Reported measurements

Ba(ClO3)2(H2O)1 (at 589 nm, least principal value) by measurement -> refractive index 1.562
K2NaFe(CN)6 (at 589 nm, greatest principal value) by measurement -> refractive index 1.591
Na6(SO4)2CO3 (Pmmn, at 589 nm, burkeite, greatest principal value) by measurement -> refractive index 1.493
MgAl2(SO4)4(H2O)22 (P2/m, at 589 nm, pickeringite, middle principal value) by measurement -> refractive index 1.48
HFe(SO4)2(H2O)4 (at 589 nm, rhomboclase, natural crystal, middle principal value) by measurement -> refractive index 1.553
GaP (at 632.8 nm) by measurement -> refractive index 3.38
KH2PO4 (at 550 nm, wavelength approximate, in the basal plane) by measurement -> refractive index 1.51
Y3Al5O12 (at 1030 nm, Yb-doped laser crystal) by measurement -> refractive index 1.82
ZrO2 (at 589 nm, baddeleyite, monoclinic, least principal value) by measurement -> refractive index 2.13
NH4NO3 (at 589 nm, hexagonal, greatest principal value) by measurement -> refractive index 1.623
In0.53Ga0.47As (film, at 1500 nm) by measurement -> refractive index 3.575
AlAs (at the band-gap photon energy) by measurement -> refractive index 3.2
SrS2O6(H2O)4 (in the basal plane) by measurement -> refractive index 1.532
Fe2(SO4)3(H2O)6 (at 589 nm, lausenite, natural mineral, greatest principal value) by measurement -> refractive index 1.654
Cs2Co(SO4)2(H2O)6 (at 434 nm, least principal value) by measurement -> refractive index 1.5159
LiMn0.9Fe0.1PO4 (at 589 nm, lithiophilite, least principal value) by measurement -> refractive index 1.669